K2Pt(NO2)6 (Pt 4f7/2, for Pt) | experimental | core-level binding energy 76.1 eV